| formula | density [g/cm³], experimental |
|---|---|
| K2Se(SO3)2 (P21/c) | 2.57 |
| Ba2TiSi2O8 (P4bm, fresnoite, calculated from X-ray cell) | 4.45 |
| Co3O4 (Fd-3m, spinel, 301 K) | 6.0591 |
| ZnSnP2 (chalcopyrite) | 4.527 |
| Au2Hg3 (gold amalgam, isometric) | 15.47 |
| Sb (given as specific gravity) | 6.6 |
| ZrSiO4 | 4.69 |
| PbMoO4 (I41/a, wulfenite, calculated from X-ray cell) | 6.815 |
| NaCa2Si3O8(OH) (pectolite) | 2.8 |
| Li3AsO4 (Pnma, orthorhombic) | 3.07 |
| LiNd(SO4)2 (powder, β, X-ray density, 298 K) | 3.41 |
| Pd2SnCu (Pmmm, cabriite, directly measured, natural mineral) | 11.1 |